Sr (Sr 4p, for Sr) | experimental | core-level binding energy 21.2 eV
LiSO2F (film, 1s, component of mixed surface layer on Li, LiPF6 electrolyte, for F) | experimental | core-level binding energy 688.2 eV
SiO2 (amorphous, film, 1s, slightly oxygen-deficient APCVD film, referenced to C 1s at 284.8 eV, for O) | experimental | core-level binding energy 533 eV
Al2O3 ((11-20) face, O 1s, oxide component, take-off angle 75 deg, C 1s at 284.8 eV, for O) | experimental | core-level binding energy 531.2 eV
Zr (Zr 3d5/2, for Zr) | experimental | core-level binding energy 179.6 eV
Ba (3d5/2, for Ba) | experimental | core-level binding energy 781 eV
Nd (4s, for Nd) | experimental | core-level binding energy 319.2 eV
KBr (2p3/2, for K) | experimental | core-level binding energy 293.2 eV